Reported measurements

Measurements on Au0.99Zn0.01 (ordered solid solution) yield a resistivity of 2.98 μΩ cm. By experiment, one obtains for Os (ideal part, residual resistivity subtracted, 900 K) a resistivity of 26 μΩ cm. Measurements on WC yield a resistivity of 19.2 μΩ cm. By experiment, one obtains for Pt0.8Ir0.2 a resistivity of 31.2 μΩ cm.